As measured, LiFeO2 (at 589 nm) is found to have a refractive index of 2.4. LiNbO3 (greatest principal value) was studied experimentally, and its refractive index equals 2.273. As measured, Si (amorphous, film, at 1550 nm, telecom C-band, hydrogenated a-Si:H waveguide) is found to have a refractive index of 3.41. Na2Th(SO4)3(H2O)6 (lower of two listed indices) was studied experimentally, and its refractive index equals 1.532. CuSeO4(H2O)5 (at 589 nm, triclinic) was studied experimentally, and its refractive index equals 1.565. GaAs (at 900-1080 nm) was studied experimentally, and its refractive index equals 3.6. Ag3AsS3 (R3c, at 589 nm, proustite, along c) was studied experimentally, and its refractive index equals 2.792. As measured, Fe(SO4)(OH)(H2O)2 (at 589 nm, butlerite, natural, Argentina, middle principal value) is found to have a refractive index of 1.665. As measured, FeSi2 (film, at 619.9 nm, β, orthorhombic, epitaxial on Si) is found to have a refractive index of 4.191. Al2SiO5 (P-1, at 589 nm, kyanite, greatest principal value) was studied experimentally, and its refractive index equals 1.729. PbWO4 (I41/a, at 589 nm, stolzite, greatest principal value) was studied experimentally, and its refractive index equals 2.27. As measured, FeO (rock salt) is found to have a refractive index of 2.23.